Laboratory data

Experiments find that Be (wire, commercial purity, 298 K) has a Young's modulus of 315 GPa.
Experiment gives Si3N4 (ceramic, commercial sintered grade AS800, 298 K) a Young's modulus of 309 GPa.
Experiments find that Fe (whisker, initial modulus, along [111]) has a Young's modulus of 294 GPa.
Experiments find that W (811 K) has a Young's modulus of 387 GPa.
Experiments find that Cu (polycrystal, 293 K) has a Young's modulus of 129.7 GPa.
Experiment gives Sc (P63/mmc, hcp) a Young's modulus of 79.4 GPa.
Experiments find that W (fiber) has a Young's modulus of 407 GPa.
Experiment gives Cu (polycrystal, coarse-grained) a Young's modulus of 128 GPa.
Experiments find that Zr0.83Ce0.17O2 (P42/nmc, ceramic, tetragonal) has a Young's modulus of 193.43 GPa.
Experiments find that Ti (unalloyed titanium) has a Young's modulus of 110 GPa.
Experiment gives Pt (polycrystal) a Young's modulus of 167.14 GPa.
Experiment gives BeO (ceramic, typical technical grade) a Young's modulus of 401 GPa.
Experiment gives Al2O3 (R-3c, α, sapphire fibre, 150 um diameter, along fibre axis) a Young's modulus of 480 GPa.
Experiments find that K (bcc) has a Young's modulus of 3.53 GPa.
Experiment gives MgO (polycrystal, density 3580 kg/m3, 298 K) a Young's modulus of 307.2 GPa.
Experiment gives ThO2 (ceramic, cold-pressed and sintered, 298 K) a Young's modulus of 239 GPa.